Experimental results

## TmBO3 (vaterite type, orthorhombic cell, possibly hexagonal)
Measured results
unit cell: a = 3.748 Å, b = 6.491 Å, c = 8.76 Å

## EuTb2S4 (CaFe2O4 type)
Measured results
unit cell: a = 11.878 Å, b = 14.305 Å, c = 3.997 Å

## Pb3Ge(OH)4(SO4)2(H2O)4 (P63/mmc, fleischerite)
Measured results
unit cell: a = 8.89 Å, c = 10.86 Å

## ScFeSi2 (TiFeSi2 type)
Measured results
unit cell: a = 9.739 Å, b = 8.984 Å, c = 7.795 Å

## Na5Y4(SiO4)4F
Measured results
unit cell: a = 11.579 Å, c = 5.396 Å

## CsRhPdF6 (cubic)
Measured results
unit cell: a = 10.65 Å

## Gd3Co (D0_11)
Measured results
unit cell: a = 7.027 Å, b = 9.496 Å, c = 6.296 Å

## TiBr3 (R-3, BiI3 type)
Measured results
unit cell: a = 6.47 Å

## Pb(Fe2Cu)(SO4)2(OH)6 (beaverite-(Cu), natural mineral, doubled c cell)
Measured results
unit cell: a = 7.229 Å, c = 34.407 Å

## Cu3In (β, bcc, ideal phase composition, 945 K)
Measured results
unit cell: a = 3.046 Å

## Na2Rb2P4O12(H2O)2 (triclinic)
Measured results
unit cell: a = 11.577 Å, b = 8.006 Å, c = 8.032 Å

## K(NpO2)B10O14(OH)4
Measured results
unit cell: a = 9.933 Å, b = 8.198 Å, c = 21.041 Å